Values from experiment

Q: What static permittivity has been measured for Ba5Nb4O15 (ceramic, at 16 GHz)?
A: 40.

Q: What static permittivity has been measured for C (Fd-3m, diamond, type IIa, 300 K)?
A: 5.66.

Task: give the experimental result for S (at 400 MHz).
Answer: static permittivity 3.6

Task: give the experimental result for BaNb2O6 (ceramic, orthorhombic, microwave frequency).
Answer: static permittivity 30